Measurements on GaAs (annealed 500 C 30 min, degraded interface, ideality factor 1.28, with PtSi0.65) yield a Schottky barrier for electrons of 0.67 eV.
By experiment, one obtains for GaN (recessed anode on AlGaN/GaN diode, metal contacts GaN channel sidewall, with Ni, 298 K) a Schottky barrier for electrons of 0.98 eV.
Measurements on Si ((111) face, n-type, polycrystalline NiSi2, with NiSi2) yield a Schottky barrier for electrons of 0.68 eV.
Measurements on InP (n-type, vacuum-cleaved, with Ag) yield a Schottky barrier for electrons of 0.55 eV.